Laboratory data

| compound | pressure derivative of the bulk modulus, experimental |
|---|---|
| Au (adiabatic modulus, isothermal pressure derivative, 298 K) | 6.43 |